Measured properties

When KBr (from low-temperature heat capacity, calorimetric) is measured, the Debye temperature is 177 K.

When NbC0.83 (ordered Nb6C5, ordered; acoustic modes only, half the atoms counted, calorimetric) is measured, the Debye temperature is 391 K.

When Pd (from data between one third of the Debye temperature and the Debye temperature, resistivity) is measured, the Debye temperature is 270 K.

Researchers measured Fe (from low-temperature heat capacity, calorimetric) and found that its Debye temperature is 470 K.

Researchers measured ZnO (polycrystal, zincite, 99% dense, elastic, 298 K) and found that its Debye temperature is 410 K.

When Mg (from low-temperature T^3 heat capacity, calorimetric) is measured, the Debye temperature is 400 K.

Researchers measured NaCl (from heat capacity near T = half theta, calorimetric) and found that its Debye temperature is 280 K.

Researchers measured W (from specific heat at half the Dulong-Petit value, calorimetric) and found that its Debye temperature is 310 K.

When Mo0.8Re0.2 (β (bcc), calorimetric) is measured, the Debye temperature is 420 K.

When Gd (low-temperature value) is measured, the Debye temperature is 176 K.

Researchers measured H (solid, para-hydrogen) and found that its Debye temperature is 115 K.

Researchers measured BN (hexagonal (h-BN)) and found that its Debye temperature is 598 K.

Researchers measured Co (298 K) and found that its Debye temperature is 386 K.

When CoB (calorimetric) is measured, the Debye temperature is 696 K.

Researchers measured Rh (calorimetric, 1.2 to 2 K) and found that its Debye temperature is 478 K.

Researchers measured Nd (at T about half the Debye temperature, calorimetric) and found that its Debye temperature is 150 K.

When RbI (Fm-3m, NaCl type, from X-ray Debye-Waller factors, diffraction) is measured, the Debye temperature is 99 K.

Researchers measured Hf (from low-temperature specific heat, critically selected value, calorimetric) and found that its Debye temperature is 252 K.

Researchers measured In (calorimetric, 0 K) and found that its Debye temperature is 109 K.

When PbF2 (Fm-3m, fluorite, from room-temperature elastic constants, Hill average, elastic, 300 K) is measured, the Debye temperature is 221 K.

When Se (trigonal, measured at about half the Debye temperature) is measured, the Debye temperature is 151 K.

Researchers measured AlSb (F-43m, sphalerite, 300 K) and found that its Debye temperature is 295 K.

Researchers measured Ba8Ni3.3Si42.7 (type-I clathrate, resistivity) and found that its Debye temperature is 560 K.

Researchers measured Re (hcp, calorimetric, 0 K) and found that its Debye temperature is 429 K.